How wide is the band gap in LiIO3? It's 4.37 eV. It takes about 3.85 eV to lift an electron across the band gap of NiO.